| composition | effective paramagnetic moment [μB], experimental |
|---|---|
| K2TcF6 (P-3m1, K2GeF6 type, for Tc) | 3.95 |